Values from experiment

[measured] N2O5 (solid, 213 K): unit cell = a = 5.41 Å, c = 6.57 Å